Experimental results

LuInO3 by measurement -> density 8.3 g/cm³
FeO(OH) (Cmcm, lepidocrocite, natural mineral) by measurement -> density 3.854 g/cm³
GeS2 by measurement -> density 2.9 g/cm³
SrLu2S4 (Pnma, CaFe2O4 type) by measurement -> density 5.84 g/cm³
DyBO3 (χ-DyBO3 (triclinic), polymorph made under high pressure) by measurement -> density 7.113 g/cm³
CeN (cubic, 298 K) by measurement -> density 7.89 g/cm³
SiO2 (amorphous) by measurement -> density 2.204 g/cm³
Pb9As4S15 (R3m, gratonite) by measurement -> density 6.22 g/cm³
Ag5SbS4 (stephanite, from specific gravity) by measurement -> density 6.26 g/cm³
BaAl2Si2O8 (celsian, from specific gravity) by measurement -> density 3.37 g/cm³
Al6Si2O13 (Pbam, mullite) by measurement -> density 3.22 g/cm³
ZrSiO4 (zircon, high-type gem zircon, specific gravity) by measurement -> density 4.7 g/cm³
CaAl2(CO3)2(OH)4(H2O) (Pnma, kochsándorite) by measurement -> density 2.486 g/cm³
MoSi2 (P6222, hexagonal CrSi2 type) by measurement -> density 6.32 g/cm³
Hf3Al2 by measurement -> density 9.941 g/cm³
MgSiO3 (Pbca, orthoenstatite) by measurement -> density 3.209 g/cm³
Pb(AsO3)2 (specific gravity 15/15 C, crystalline salt, 288 K) by measurement -> density 6.42 g/cm³
Fe0.513Co0.487 (50 wt% Co) by measurement -> density 8.3 g/cm³
CoPtF6 (R-3, powder, LiSbF6 type) by measurement -> density 6.09 g/cm³
TiO2 (Pbcn, columbite TiO2-II) by measurement -> density 4.33 g/cm³
Cu (99.999% pure, worked, 293 K) by measurement -> density 8.958 g/cm³
KAlSi2O6 (leucite, specific gravity of natural mineral) by measurement -> density 2.47 g/cm³
Cu9Fe8S16 (I-43m, talnakhite) by measurement -> density 4.29 g/cm³
Si (fcc lattice, 293 K) by measurement -> density 2.33 g/cm³